formula & method & magnetic order \\
\hline
CeSb0.92Te0.05 (Fm-3m, rocksalt) & experiment & antiferromagnetic \\
UNiSn (polycrystal, ferro-quadrupolar ordered metallic ground state) & experiment & antiferromagnetic \\